Values from experiment

composition, source, Pockels coefficient [pm/V]
"CuGaS2 (I-42d, at 633 nm, r63, 298 K)", measured, 1.35
"GaP (r41, unclamped, over 0.55-1.3 um)", measured, -1
"Ba0.5Sr0.5Nb2O6 (at 632.8 nm, effective (ne/no)^3 r33 - r13, at 1 MHz)", measured, 76
"LiNbO3 (R3c, at 633 nm, lithium niobate type, r22, clamped)", measured, 3.4
"GaPO4 (at 632.8 nm, low-temperature form, point group 32, r11, unclamped, right-handed crystal, IEEE 176-1987 sign, 298 K)", measured, -0.95
"KTa0.62Nb0.38O3 (at 546 nm, tetragonal perovskite, r33, unclamped, 295 K)", measured, 1400
"Bi12TiO20 (r41, unclamped)", measured, 5.17
"NH4H2PO4 (at 632.8 nm, r63, clamped, 298 K)", measured, 4.05
"ZnS (P63mc, at 633 nm, wurtzite, r13, clamped (high frequency))", measured, 0.9
"LiNbO3 (at 632.8 nm, r33, unclamped, congruent Li/Nb=0.972)", measured, 31.4
"BaB2O4 (β, r22)", measured, 2.2
"GaAs (at 1080 nm, cubic, -43m, r41, unclamped)", measured, 1.2